Laboratory data

BaZnF4 by measurement -> spontaneous polarisation 9.7 μC/cm²